compound	defect level below the conduction band (measured) [eV]
Si (donor, substitutional, ionization energy, for P)	0.045
InP (film, electron trap, MBE-grown n-type, for P vacancy-Fe complex)	0.43
Si (oxygen donor, deeper level, for O)	0.15
C (Fd-3m, film, diamond, donor, for P)	0.58
Ge (electron trap in n-type, reported second donor assignment questioned, for Pt)	0.21
FeSi2 (Cmce, film, β, donor, thermal activation energy, for Co, 280 to 320 K)	0.02
Si (double acceptor, -/-- transition, for divacancy)	0.23
Si (acceptor, 0/-, irradiated n-type, for vacancy-phosphorus pair)	0.4
Ge (substitutional, double acceptor -/2-, n-type Ge, apparent activation energy, for Ni)	0.299
Si (for Co)	0.535
Si (amorphous, film, amorphous, hydrogenated (a-Si:H), donor, hydrogenated amorphous silicon, for P)	0.2
GaN (donor, radiation defect, for N vacancy)	0.06
Si (electron trap, for dislocation)	0.38
GaP (one-electron center, for O, 293 K)	0.89
Si (acceptor, deep, for Zn)	0.5
SiC (R3m, 33R, donor, thermal ionization energy at nitrogen concentration about 3e18 cm-3, for N)	0.035
Ge (electron trap, donor assignment questioned, for Pt)	0.21
Si (acceptor, 0/-, for Pt)	0.23
GaAs (acceptor, Ti2+/Ti3+, Ga site, for Ti)	0.2
Si (after electron irradiation, for vacancy-oxygen complex V-O2)	0.5
Si (electron trap, for divacancy)	0.22
Si (acceptor (-/0), for interstitial Ti)	0.07
InP (Fe2+ center on In site, approximate, for Fe)	0.65
GaP (F-43m, zincblende, donor, for O)	0.896